Reported measurements

According to lab measurements, Ag2O (Pn-3m, Cu2O type, 298 K) has a standard entropy of 29 cal/(mol K).

According to lab measurements, MgFe2O4 (Fd-3m, magnesioferrite, 298.15 K) has a standard entropy of 30 cal/(mol K).

In the laboratory, NbC0.980 (S(298.15 K) - S(0 K), zero-point entropy not included, 298.15 K) shows a standard entropy of 8.3 cal/(mol K).

According to lab measurements, Th (298 K) has a standard entropy of 13 cal/(mol K).

According to lab measurements, Sr(NO3)2(H2O)4 (298 K) has a standard entropy of 88 cal/(mol K).

In the laboratory, Sr3MgSi2O8 (298 K) shows a standard entropy of 76 cal/(mol K).

According to lab measurements, HgO (yellow, 298 K) has a standard entropy of 17 cal/(mol K).

In the laboratory, Fe2O3 (hematite (α), 298 K) shows a standard entropy of 21 cal/(mol K).

In the laboratory, CeAl2 (298 K) shows a standard entropy of 26 cal/(mol K).

According to lab measurements, Pr2O3 (298 K) has a standard entropy of 38 cal/(mol K).

In the laboratory, Hg2I2 (yellow, 298.16 K) shows a standard entropy of 57 cal/(mol K).

In the laboratory, Cu2Se (298 K) shows a standard entropy of 31 cal/(mol K).

According to lab measurements, NaHg (298 K) has a standard entropy of 25 cal/(mol K).

In the laboratory, Zr (II, 298 K) shows a standard entropy of 9.2 cal/(mol K).

According to lab measurements, FeO (298 K) has a standard entropy of 14 cal/(mol K).

According to lab measurements, WSi2 (I4/mmm, MoSi2 type, 298 K) has a standard entropy of 15 cal/(mol K).